{"formula": "Fe0.72Pt0.28 (strongly ferromagnetic Invar)", "source": "lab-measured", "magnetic order": "ferromagnetic"}
{"formula": "Er (conical structure)", "source": "lab-measured", "magnetic order": "ferromagnetic"}
{"formula": "NiMn2O4 (cubic spinel)", "source": "lab-measured", "magnetic order": "ferrimagnetic"}
{"formula": "USb (Fm-3m, rocksalt, 3-k structure)", "source": "lab-measured", "magnetic order": "antiferromagnetic"}
{"formula": "LaCa2Mn3O9 (Pnma, charge-ordered, neighbouring planes antiparallel)", "source": "lab-measured", "magnetic order": "antiferromagnetic"}
{"formula": "Ce (β (hexagonal, α-La type))", "source": "lab-measured", "magnetic order": "antiferromagnetic"}
{"formula": "Ti0.8Co0.2O2 (monolayer, exfoliated titania nanosheets, at room temperature, 298 K)", "source": "lab-measured", "magnetic order": "ferromagnetic"}
{"formula": "Nd (complex structure, 4.2 K)", "source": "lab-measured", "magnetic order": "antiferromagnetic"}